Experimental results

## Li (Fm-3m, ccp, 78 K)
Experimental results
density: 0.5445 g/cm³

## Cu (printed as specific gravity)
Experimental results
density: 8.93 g/cm³

## SiO2 (fibrous silica, orthorhombic, 293 K)
Experimental results
density: 1.98 g/cm³

## S4N4
Experimental results
density: 2.23 g/cm³